composition	formation enthalpy (lab-measured) [kJ/mol]
SrUO4 (α, critically selected value from earlier measurements, 298.15 K)	-1989.6